Measured properties

According to lab measurements, ThAs2 (P4/nmm, Cu2Sb type) has a unit cell of a = 4.086 Å, c = 8.575 Å.
In the laboratory, PbMoO4 (scheelite type) shows a unit cell of a = 5.421 Å, c = 12.104 Å.
According to lab measurements, SmCo2Ge2 (I4/mmm, CeAl2Ga2 type) has a unit cell of a = 4.016 Å, c = 10.133 Å.
In the laboratory, Zn5Cl2(OH)8H2O (R-3m, simonkolleite) shows a unit cell of a = 6.341 Å, c = 23.646 Å.
According to lab measurements, OsGe2 has a unit cell of a = 8.99 Å, b = 3.09 Å, c = 7.69 Å.
In the laboratory, K2GeSe4 (monoclinic) shows a unit cell of a = 11.989 Å, b = 8.275 Å, c = 8.915 Å.
In the laboratory, BaSm0.5Nb0.5O3 (Fm-3m, (NH4)3FeF6 type) shows a unit cell of a = 8.518 Å.
According to lab measurements, Co2B (I4/mcm, C16 type) has a unit cell of a = 5.016 Å, c = 4.221 Å.
In the laboratory, Li1.7Ni0.15Mn0.85O2.7 (R-3m, powder, α-NaFeO2 type, indexed on hexagonal α-NaFeO2 cell, weak superlattice peaks ignored) shows a unit cell of a = 2.85 Å, c = 14.224 Å.
In the laboratory, CoK(PO3)3 (R3) shows a unit cell of a = 10.18 Å, c = 6.983 Å.
According to lab measurements, Cu3N (Pm-3m, ReO3 type) has a unit cell of a = 3.807 Å.
In the laboratory, V3Sb (Pm-3n, Cr3Si type (A15)) shows a unit cell of a = 4.92 Å.
In the laboratory, SmS1.94 (YS2 type, tetragonal) shows a unit cell of a = 7.96 Å, c = 7.96 Å.
In the laboratory, Zn2SiO4 (willemite) shows a unit cell of a = 13.94 Å, c = 9.31 Å.
According to lab measurements, SmOBr (P4/nmm, PbFCl type) has a unit cell of c = 7.914 Å.
According to lab measurements, Na2Co(SO4)2(H2O)4 (cobalt blödite) has a unit cell of a = 11.083 Å, c = 5.534 Å.
According to lab measurements, Na3Sr3GaAs4 (hexagonal) has a unit cell of a = 9.603 Å, c = 7.53 Å.
In the laboratory, V3Ir (Pm-3n, Cr3Si type) shows a unit cell of a = 4.785 Å.
In the laboratory, InN (hexagonal) shows a unit cell of a = 3.533 Å, c = 5.693 Å.
In the laboratory, Fe13B5Ru2 (P42/n, Ti3P type) shows a unit cell of c = 4.32 Å.
According to lab measurements, TiAl (P4/mmm, tetragonal P4/mmm, phase in multiphase Ta-doped Ti-Al alloy) has a unit cell of a = 2.831 Å, c = 4.067 Å.
According to lab measurements, AlB12 (orthorhombic, 384 atoms per cell) has a unit cell of a = 16.623 Å, b = 17.54 Å, c = 10.18 Å.
In the laboratory, VCl2 (P-3m1, CdI2 type) shows a unit cell of a = 3.601 Å, c = 5.835 Å.
According to lab measurements, LiFeTiO4 (Fd-3m, spinel) has a unit cell of a = 8.342 Å.